By experiment, one obtains for Ca3TaGa3Si2O14 (langasite type, ordered, along a, 298 K) a static permittivity of 18.2.
By experiment, one obtains for PbSe (77 K) a static permittivity of 227.
By experiment, one obtains for Bi0.47Na0.47Ba0.06TiO3 (film, at 10 or 100 kHz) a static permittivity of 105.
By experiment, one obtains for Bi0.44Na0.44Pb0.12TiO3 (ceramic, poled, eps33 at constant stress) a static permittivity of 410.
By experiment, one obtains for Ca2La4Ti5O18 (at microwave frequency) a static permittivity of 44.7.
Measurements on BaTiO3 (tetragonal perovskite, along c) yield a static permittivity of 135.
Measurements on La2O3 (approximate value) yield a static permittivity of 30.
By experiment, one obtains for CdS (from infrared measurement, in the basal plane, 300 K) a static permittivity of 8.7.